Reported measurements

Experiment gives MgAl2O4 (ceramic, spinel, sintered, 3-10% porosity, 373 K) a thermal conductivity of 13.8 W/(m K).
Experiment gives CaF2 (Fm-3m, fluorite, 373 K) a thermal conductivity of 7.991 W/(m K).
Experiment gives CaF2 (Fm-3m, fluorite, 298 K) a thermal conductivity of 10.96 W/(m K).
Experiment gives Sn (173 K) a thermal conductivity of 76.52 W/(m K).
Experiment gives Al (Fm-3m, fcc) a thermal conductivity of 235 W/(m K).
Experiment gives U (673 K) a thermal conductivity of 30.5 W/(m K).
Experiment gives Al2O3 (ceramic, >99% pure, unirradiated, 1073 K) a thermal conductivity of 10 W/(m K).
Experiments find that Ni3Al (300 K) has a thermal conductivity of 28.85 W/(m K).